Laboratory data

formula & method & bond length [Å] \\
\hline
Zr(IO3)4 (P4/n, mean of 8 Zr-O distances, for Zr-O) & experiment & 2.206 \\
LiZn2Mo3O8 (Mo1-O1 bond, for Mo-O) & experiment & 2.063 \\
CaPd(CN)4(H2O)5 (C2 site, uncertainty about 0.05 A, for Pd-C) & experiment & 2 \\
Fe(OH)TeO3(H2O) (sonoraite, shortest Te-O distance, Te(2) site, for Te-O) & experiment & 1.86 \\
Ca(H2PO2)2 (C2/c, shortest of three Ca-O distances, for Ca-O) & experiment & 2.31 \\
K2Ru(NO)Cl5 (Ru to nitrosyl N, for Ru-N) & experiment & 1.7 \\
Cd (cph, for Cd-Cd) & experiment & 2.98 \\
CuS (P63/mmc, covellite, three-coordinated Cu(1) site, for Cu-S) & experiment & 2.195 \\
Pu5Ir3 (I4/mcm, W5Si3 type, for Pu-Pu) & experiment & 2.81 \\
NiF2 (for Ni-F) & experiment & 2 \\
(NH4)2CuCl4 (Cmce, longer Cu-Cl distance within square-planar anion, for Cu-Cl) & experiment & 2.332 \\
Dy2(Pt(CN)4)3(H2O)21 (Pt-Pt spacing along chain, for Pt-Pt) & experiment & 3.18 \\
Ni2SiO4 (Pnma, α (olivine), average silicon-oxygen distance, for Si-O) & experiment & 1.64 \\
LiSbF6 (rhombohedral LiSbF6 type, for Sb-F) & experiment & 1.88 \\
NiP2 (powder, PdP2 type, mC12, longer of two P-P bonds, for P-P) & experiment & 2.22 \\
P (Cmce, black, A17, for P-P) & experiment & 2.25 \\